Cu (commercial-purity copper CW004A) by measurement -> thermal conductivity 400 W/(m K)
CdSb (p-type, 3-5e15 cm-3, along [001], 300 K) by measurement -> thermal conductivity 1.9 W/(m K)
Cr2AlC (211 MAX phase, 298 K) by measurement -> thermal conductivity 17.8 W/(m K)
Y3Al5O12 (garnet, 300 K) by measurement -> thermal conductivity 10.3 W/(m K)
Al2O3 (sapphire, 373 K) by measurement -> thermal conductivity 30 W/(m K)
H2O (ice, 252.84 K) by measurement -> thermal conductivity 2.4 W/(m K)
H2O (ice, 233 K) by measurement -> thermal conductivity 2.65 W/(m K)
Al2O3 (hexagonal) by measurement -> thermal conductivity 30 W/(m K)